Laboratory data

compound & method & unit cell \\
\hline
Al2O3 (κ) & experiment & a = 4.84 Å, b = 8.33 Å, c = 8.96 Å \\
Mo12Cu3Al11C6 (P63/mmc, κ-carbide) & experiment & c = 7.87 Å \\
Bi3LaTi3O12 (Aurivillius n=3) & experiment & a = 5.42 Å, b = 5.42 Å, c = 32.91 Å \\
LuHg3 (P63/mmc, Ni3Sn type, hexagonal) & experiment & a = 6.47 Å, c = 4.85 Å \\